Measured properties

KCl (cation-anion spacing, half the cubic cell edge, for K-Cl) | experimental | bond length 3.1 Å
KBr (for K-Br, 80 K) | experimental | bond length 3.3 Å
TcP4 (r (orthorhombic), average over the six metal-P bonds, for Tc-P) | experimental | bond length 2.4 Å
LiMnO2 (Pmmn, orthorhombic, shortest of three distances in Jahn-Teller distorted octahedron, for Mn-O) | experimental | bond length 1.9 Å
Co(NH3)6HgCl5 (Pnma, mean, for Co-N) | experimental | bond length 2 Å
Y2O3 (Mn2O3 type, mean M-O distance, six-coordinate metal, for Y-O) | experimental | bond length 2.3 Å
Ho20Ru4I28 (P-43m, shortest of several Ho-I distances, for Ho-I, 293 K) | experimental | bond length 3.1 Å
Dy (P63/mmc, A3 (hcp), for Dy-Dy, 298 K) | experimental | bond length 3.5 Å